K2Fe2B2P4O16(OH)2 (triclinic, calculated from X-ray cell) was studied experimentally, and its density equals 3.031 g/cm³.
CaMgSi2O6 (pyroxene, 300 K) was studied experimentally, and its density equals 3.276 g/cm³.